Experimental results

GaP (at photon energy near the band gap, 300 K) was studied experimentally, and its refractive index equals 3.45.
Fe3(SO4)4(H2O)14 (at 589 nm, middle principal value) was studied experimentally, and its refractive index equals 1.571.
Ca0.52Na0.48Al1.52Si2.48O8 (at 589 nm, labradorite, triclinic, least principal value) was studied experimentally, and its refractive index equals 1.555.
As measured, CdGeAs2 (I-42d, chalcopyrite) is found to have a refractive index of 3.58.